| Compound | Eg (eV) |
|---|---|
| TlNi₂Se₂ | 0 |
| Nb₃Tl | 0 |
| TlFeSe₂ | 0.68 |
| Tl₂GeS₃ | 2.3 |